Values from experiment

formula & method & unit cell \\
\hline
(NH4)3AlF6 (J2_1 or related type) & experiment & a = 8.92 Å \\
Pt5Al3 (Rh5Ge3 type) & experiment & a = 10.7 Å, b = 5.41 Å, c = 3.95 Å \\